[measured] Mg: cohesive energy = 1.6 eV per atom
[measured] K (standard sublimation enthalpy): cohesive energy = 0.92 eV per atom
[measured] InBr3: cohesive energy = 2.6 eV per atom
[measured] V (bcc): cohesive energy = 5.3 eV per atom
[measured] In (sublimation enthalpy at 298 K, 298 K): cohesive energy = 2.5 eV per atom
[measured] V (0 K): cohesive energy = 5.2 eV per atom
[measured] MgF2 (P42/mnm, rutile): cohesive energy = 4.9 eV per atom
[measured] Ho (P63/mmc, hcp): cohesive energy = 3.1 eV per atom
[measured] Lu (0 K): cohesive energy = 4.4 eV per atom
[measured] Al (at 0 K): cohesive energy = 3.3 eV per atom
[measured] BiCl3: cohesive energy = 2.5 eV per atom
[measured] Th (0 K): cohesive energy = 5.9 eV per atom
[measured] Lu (hexagonal): cohesive energy = 4.4 eV per atom
[measured] Sn (Fd-3m, diamond type): cohesive energy = 3.1 eV per atom
[measured] CrO3 (rhombic, 0 K): cohesive energy = 4.5 eV per atom
[measured] Li (0 K): cohesive energy = 1.6 eV per atom
[measured] Cu2O (0 K): cohesive energy = 3.8 eV per atom
[measured] InP (F-43m, zincblende): cohesive energy = 3.3 eV per atom
[measured] VBr3: cohesive energy = 3.4 eV per atom
[measured] As2S3: cohesive energy = 3.3 eV per atom
[measured] KCl (Fm-3m, rock salt): cohesive energy = 3.2 eV per atom
[measured] Ni: cohesive energy = 4.4 eV per atom
[measured] I (atomization enthalpy at 298 K, not 0 K, 298 K): cohesive energy = 1.1 eV per atom
[measured] Mo (0 K): cohesive energy = 6.8 eV per atom